[lab-measured] GaAs (d36): second-harmonic coefficient = 90 pm/V
[lab-measured] KNbO3 (orthorhombic, d32): second-harmonic coefficient = -13 pm/V
[lab-measured] CuI (at 1064 nm, d14): second-harmonic coefficient = -4.7 pm/V
[lab-measured] KNbO3 (orthorhombic (mm2), d31, fundamental 1064 nm where available): second-harmonic coefficient = -8.9 pm/V
[lab-measured] BaZnF4 (at 1060 nm, d15): second-harmonic coefficient = 0.011 pm/V
[lab-measured] Pb5Ge3O11 (at 1064 nm, d22): second-harmonic coefficient = -2.1 pm/V
[lab-measured] BiB3O6 (at 1079.5 nm, d23, magnitude; sign opposite to d22): second-harmonic coefficient = 1.3 pm/V
[lab-measured] Bi2ZnB2O7 (d31): second-harmonic coefficient = 0.91 pm/V
[lab-measured] ZnSe (at 852 nm, d36): second-harmonic coefficient = 53.8 pm/V
[lab-measured] NaBrO3 (at 694.3 nm, cubic, d14): second-harmonic coefficient = 0.19 pm/V
[lab-measured] NH4H2PO4 (at 694.3 nm, tetragonal, d14): second-harmonic coefficient = 0.482 pm/V
[lab-measured] Li2SO4(H2O) (d22): second-harmonic coefficient = -0.34 pm/V
[lab-measured] CdGeAs2 (at 10600 nm, d36, absolute value, measured relative to GaAs): second-harmonic coefficient = 282 pm/V
[lab-measured] RbH2PO4 (at 1064.2 nm, tetragonal, d36): second-harmonic coefficient = 0.41 pm/V
[lab-measured] RbTiOAsO4 (mm2, d32, fundamental 1064 nm where available): second-harmonic coefficient = 3.9 pm/V
[lab-measured] InAs (at 10600 nm, d14): second-harmonic coefficient = 249 pm/V
[lab-measured] CdGeAs2 (I-42d, chalcopyrite): second-harmonic coefficient = 282 pm/V
[lab-measured] HgS (at 10600 nm, trigonal, class 32, d11): second-harmonic coefficient = 50.3 pm/V
[lab-measured] CsTiOAsO4 (at 1320 nm, d32): second-harmonic coefficient = 1.7 pm/V
[lab-measured] LiGaO2 (orthorhombic, d32): second-harmonic coefficient = -0.14 pm/V
[lab-measured] Ag3AsS3 (R3c, at 10600 nm, proustite, d31): second-harmonic coefficient = 10.4 pm/V
[lab-measured] BaB2O4 (at 1064 nm, β, d22): second-harmonic coefficient = 2.3 pm/V
[lab-measured] AgGaS2 (I-42d, at 10600 nm, chalcopyrite, d36): second-harmonic coefficient = 11.1 pm/V
[lab-measured] Ca4GdO(BO3)3 (at 1064.2 nm, d33): second-harmonic coefficient = -1.87 pm/V